compound	elastic constant C13 (measured) [GPa]
CaWO4 (I41/a, scheelite, 298 K)	41
TeO2	21.2
AlN	100
Ca5(PO4)3F (fluorapatite, natural crystal, 298 K)	57.5